{"formula": "UO2 (particle size 15-20 um, on heating, 673 to 1073 K)", "source": "experimental", "linear thermal expansion coefficient [10⁻⁶/K]": 11.04}
{"formula": "BaZrO3 (cubic, 298 K)", "source": "experimental", "linear thermal expansion coefficient [10⁻⁶/K]": 8.2}
{"formula": "Sb (room temperature or 0-100 C mean)", "source": "experimental", "linear thermal expansion coefficient [10⁻⁶/K]": 12}
{"formula": "U (α, along c, 150 K)", "source": "experimental", "linear thermal expansion coefficient [10⁻⁶/K]": 16}
{"formula": "RuO2 (along c, 293 K)", "source": "experimental", "linear thermal expansion coefficient [10⁻⁶/K]": -2}
{"formula": "Al2O3 (film, flame-sprayed coating, 98 wt% Al2O3, 8-9.5% porosity, 293 to 1273 K)", "source": "experimental", "linear thermal expansion coefficient [10⁻⁶/K]": 7.4}
{"formula": "SiC (α (hexagonal))", "source": "experimental", "linear thermal expansion coefficient [10⁻⁶/K]": 5.68}
{"formula": "Bi (polycrystal, depends on crystallite orientation, 348 to 538 K)", "source": "experimental", "linear thermal expansion coefficient [10⁻⁶/K]": 17.4}
{"formula": "Al2O3 (ceramic, 99% alumina, 298 to 673 K)", "source": "experimental", "linear thermal expansion coefficient [10⁻⁶/K]": 7.01}
{"formula": "TiO2 (P42/mnm, rutile, along a, 299 to 943 K)", "source": "experimental", "linear thermal expansion coefficient [10⁻⁶/K]": 8.1}
{"formula": "MgF2 (polycrystal, 100 K)", "source": "experimental", "linear thermal expansion coefficient [10⁻⁶/K]": 2.2}
{"formula": "Os (hcp, 273 to 373 K)", "source": "experimental", "linear thermal expansion coefficient [10⁻⁶/K]": 4.6}
{"formula": "Si3N4 (ceramic, β, mean up to the stated temperature)", "source": "experimental", "linear thermal expansion coefficient [10⁻⁶/K]": 3.1}
{"formula": "Ca12Mg6Fe2Al2Si24O72 (augite, natural mineral, in (010) plane, perpendicular to principal axis III, along principal axis I, 298 K)", "source": "experimental", "linear thermal expansion coefficient [10⁻⁶/K]": 7.49}
{"formula": "Cu0.332Ni0.668 (well-annealed, provisional evaluated values, 100 K)", "source": "experimental", "linear thermal expansion coefficient [10⁻⁶/K]": 10.1}
{"formula": "Fe (Im-3m, α, 298 to 1173 K)", "source": "experimental", "linear thermal expansion coefficient [10⁻⁶/K]": 15.1}
{"formula": "Al2O3 (293 to 1273 K)", "source": "experimental", "linear thermal expansion coefficient [10⁻⁶/K]": 8.1}
{"formula": "BeO (ceramic, sintered, specific gravity 2.90, 298 to 473 K)", "source": "experimental", "linear thermal expansion coefficient [10⁻⁶/K]": 6.4}
{"formula": "UO2 (on heating, 300 to 673 K)", "source": "experimental", "linear thermal expansion coefficient [10⁻⁶/K]": 9.07}
{"formula": "(La0.8Sr0.2)0.95Fe0.8Ni0.2O3 (ceramic, apparent average in air, oxygen-nonstoichiometric, 293 to 1273 K)", "source": "experimental", "linear thermal expansion coefficient [10⁻⁶/K]": 10.47}
{"formula": "Ti", "source": "experimental", "linear thermal expansion coefficient [10⁻⁶/K]": 9.54}
{"formula": "Al (fcc, 99.996% purity, 293 to 373 K)", "source": "experimental", "linear thermal expansion coefficient [10⁻⁶/K]": 24.58}
{"formula": "HfB2 (hexagonal)", "source": "experimental", "linear thermal expansion coefficient [10⁻⁶/K]": 6.6}
{"formula": "LiAlSiO4 (ceramic, β-eucryptite, sample Li4, 298 to 473 K)", "source": "experimental", "linear thermal expansion coefficient [10⁻⁶/K]": -3.96}